Values from experiment

[measured] Mg0.5Mn0.5Fe2O4 (against Co57 in Pt source; first of two spectra, for Fe, 293 K): isomer shift = -0.02 mm/s
[measured] Na4SnS4 (relative to BaSnO3 source at room temperature, for Sn, 77 K): isomer shift = 1.32 mm/s
[measured] ErH2 (against Ho0.4Y0.6H2 source, uncertainty 0.18 mm/s, for Er, 4.24 K): isomer shift = -0.25 mm/s
[measured] SnTe (119Sn, relative to SnO2, for Sn): isomer shift = 3.46 mm/s
[measured] EuZn5 (relative to EuF3/SmF3, 151Eu 21.6 keV, for Eu, 4.2 K): isomer shift = -10 mm/s
[measured] Mg2.2Fe2.3Mn0.1Si2.9Al2.4(OH)7.9O10 (chlorite, relative to Fe; octahedral Fe2+, area fraction 0.21, for Fe, 298 K): isomer shift = 1.16 mm/s
[measured] W (dilute 181Ta impurity in host metal (181W source), relative to Ta metal absorber, for Ta, 298 K): isomer shift = -0.86 mm/s
[measured] SnCl2 (relative to SnO2, for Sn): isomer shift = 4.07 mm/s
[measured] YbFeO3 (against TmAl2, 170Yb, for Yb, 4.1 K): isomer shift = 0 mm/s
[measured] LiSn (relative to BaSnO3, 2m site, for Sn, 298 K): isomer shift = 2.42 mm/s
[measured] K4Os(CN)6 (189Os 36.2 keV transition, relative to 189Ir metal source, for Os): isomer shift = 0.89 mm/s
[measured] Fe2O3 (maghemite (γ), relative to alpha-Fe; site with 499 kG field, for Fe, 298 K): isomer shift = 0.41 mm/s